NdMn2Si2 by measurement -> magnetic order antiferromagnetic